In the laboratory, Cu2S (p-type degenerate) shows a band gap of 1.2 eV.

According to lab measurements, CdSe (P63mc, wurtzite, direct, 4 K) has a band gap of 1.84 eV.

According to lab measurements, SbSI (indirect, microrods) has a band gap of 1.8 eV.

According to lab measurements, Cs2Au2Cd2S4 (orthorhombic) has a band gap of 3.06 eV.

In the laboratory, As2S3 (P21/c) shows a band gap of 2.6 eV.

According to lab measurements, TlGaSe2 (indirect) has a band gap of 1.95 eV.

According to lab measurements, InP (F-43m, zincblende, direct, 300 K) has a band gap of 1.28 eV.

In the laboratory, CdS shows a band gap of 2.6 eV.

According to lab measurements, Cs0.65Pb3.65Bi11.35Se21 (monoclinic) has a band gap of 0.62 eV.

In the laboratory, CdS (P63mc, wurtzite, direct, 4 K) shows a band gap of 2.58 eV.

In the laboratory, Se (amorphous, red amorphous, 0 K) shows a band gap of 2.31 eV.

In the laboratory, P (bulk phosphorene (black phosphorus), transport gap, bulk, transistor transport measurement) shows a band gap of 0.3 eV.